## Al2O3 (ceramic, AC, 99.5% pure, porosity below 1%, 298 K)
Lab-measured results
breakdown field: 0.15 MV/cm

## TiO2 (film, propagating breakdown)
Lab-measured results
breakdown field: 0.2 MV/cm

## SiO2 (amorphous, film, 27 nm thermal gate oxide in MOS structure, Ar plasma-jet-cleaned Si, averaged)
Lab-measured results
breakdown field: 9.6 MV/cm

## Si3N4 (amorphous, maximum reported value, 300 K)
Lab-measured results
breakdown field: 16 MV/cm

## Al2O3 (ceramic, 99.5% pure substrate, 60 Hz, 0.635 mm thick)
Lab-measured results
breakdown field: 0.3 MV/cm

## NaCl (dc, 0.002 cm thick, along [100], 298 K)
Lab-measured results
breakdown field: 2.5 MV/cm

## SiO2 (amorphous, fused quartz, approximate, 298 K)
Lab-measured results
breakdown field: 10 MV/cm

## BeO (ceramic, 1.5 mm thick, density 2.92 g/cm3)
Lab-measured results
breakdown field: 0.5 MV/cm

## BaTiO3 (film, flash evaporated film)
Lab-measured results
breakdown field: 0.35 MV/cm

## InAs (F-43m, zincblende)
Lab-measured results
breakdown field: 0.04 MV/cm

## Ga2O3 (film)
Lab-measured results
breakdown field: 3.9 MV/cm

## BN (P63/mmc, film, hexagonal, polycrystalline CVD film, 15-19 nm thick)
Lab-measured results
breakdown field: 2 MV/cm

## LiF (average of several sources, depends on thickness and test geometry, 298 K)
Lab-measured results
breakdown field: 3.1 MV/cm

## Al6Si2O13 (mullite, typical dielectric strength of material)
Lab-measured results
breakdown field: 0.078 MV/cm

## GaAs (cubic, 298 K)
Lab-measured results
breakdown field: 0.5 MV/cm

## Ta2O5 (film, 1 um thick sputtered film, Al electrodes)
Lab-measured results
breakdown field: 3 MV/cm

## LaScO3 (film, epitaxial film)
Lab-measured results
breakdown field: 0.6 MV/cm

## CdTe
Lab-measured results
breakdown field: 0.4 MV/cm

## Al2O3 (ceramic, 99.5% alumina)
Lab-measured results
breakdown field: 0.09 MV/cm

## Si3N4 (amorphous, film, vapour-phase deposited)
Lab-measured results
breakdown field: 10 MV/cm

## Al2O3 (film, RF sputtered)
Lab-measured results
breakdown field: 1 MV/cm

## Al2O3 (99.9% purity)
Lab-measured results
breakdown field: 0.13 MV/cm

## SiO2 (amorphous, film, CVD from SiCl2H2 + N2O at 900 C, contains chlorine)
Lab-measured results
breakdown field: 10 MV/cm

## HfO2 (film, reactively sputtered, 12 nm thick, Al electrode, annealed 800 C O2)
Lab-measured results
breakdown field: 7.9 MV/cm

## Ge (n-type, approximate onset of avalanche multiplication, derived via small-area contact theory)
Lab-measured results
breakdown field: 0.06 MV/cm

## Mg2Al4Si5O18 (cordierite, 298 K)
Lab-measured results
breakdown field: 0.1 MV/cm

## Ga2O3 (film, trace Zn-doped, ALD, as deposited, average)
Lab-measured results
breakdown field: 5.9 MV/cm

## Si (approximate value, 298 K)
Lab-measured results
breakdown field: 0.3 MV/cm

## Al2O3 (ceramic, alumina insulator ceramic)
Lab-measured results
breakdown field: 0.098 MV/cm

## BN (ceramic, AC)
Lab-measured results
breakdown field: 0.61 MV/cm